formula & method & unit cell \\
\hline
Ca2Gd8(SiO4)6O2 (P63/m, apatite) & experiment & a = 9.39 Å, c = 6.87 Å \\
Ba3.75Nd9.5Ti18O54 (supercell with doubled c, Pbnm-type axes) & experiment & a = 12.19 Å, b = 22.32 Å, c = 7.68 Å \\
S (β, monoclinic, 293 K) & experiment & a = 10.78 Å, b = 10.84 Å, c = 10.92 Å \\
Cd3Mg (P63/mmc, DO19) & experiment & a = 6.23 Å, c = 5.04 Å \\
Cs2NaGdCl6 (Fm-3m, elpasolite (cubic K2NaAlF6 type)) & experiment & a = 10.79 Å \\
Th0.02Ta0.08W0.92O3 (Pm-3m, cubic, Ta-poor phase boundary composition) & experiment & a = 3.79 Å \\
Pd3SbTe4 (borovskite) & experiment & a = 5.79 Å \\
Ca9MgCl2(PO4)6 (H5_7 type) & experiment & a = 9.62 Å, c = 6.89 Å \\
MnSeO4(H2O)2 & experiment & a = 10.44 Å, b = 10.54 Å, c = 9.25 Å \\
CrP (MnP type) & experiment & a = 5.36 Å, b = 3.11 Å, c = 6.02 Å \\
CaAl2Si2O8 (anorthite) & experiment & a = 8.18 Å, b = 12.87 Å, c = 14.18 Å \\
TiC (hot pressed, 0.71 wt% free C) & experiment & a = 4.33 Å \\
KC8 (stage-1 graphite intercalate, pseudohexagonal orthorhombic cell) & experiment & a = 4.92 Å, b = 8.51 Å, c = 21.4 Å \\
FeSO4(H2O) (szomolnokite) & experiment & a = 7.62 Å, c = 7.12 Å \\
BC0.9N (cubic, C content uncertain by 0.2) & experiment & a = 3.6 Å \\
CaAl2SiO6 (diopside) & experiment & a = 9.62 Å, b = 8.66 Å, c = 5.27 Å \\
Yb3Ge8 (Yb3Ge8 type, triclinic) & experiment & a = 7.29 Å, b = 7.38 Å, c = 10.35 Å \\
Cs (Im-3m, bcc, 100 K) & experiment & a = 6.06 Å \\
BCl3 (P63) & experiment & a = 6.14 Å, c = 6.6 Å \\
Rh5Ge3 (orthorhombic) & experiment & a = 5.42 Å, b = 10.32 Å, c = 3.96 Å \\
MnFe0.2Ga1.8O4 (Fd-3m, spinel) & experiment & a = 8.45 Å \\
Ag0.72Dy3SiSe7 (hexagonal) & experiment & a = 10.33 Å, c = 5.95 Å \\
AgCl (fcc) & experiment & a = 5.54 Å \\
BC3 (cubic, diamond-like, synthesised at 25 GPa and 1100 K; uncertainty 0.165 A) & experiment & a = 3.62 Å \\